| compound | heat of adsorption [eV], measured |
|---|---|
| NaCl ((100) face, single adatoms, from island nucleation experiments, for Pd) | 0.78 |
| Pt ((111) face, ground-state interaction energy, coverage to zero, for Xe) | 0.31 |
| Ni ((100) face, dissociative adsorption, for NO) | 3.99 |
| W ((110) face, ground-state interaction energy, coverage to zero, for Xe) | 0.19 |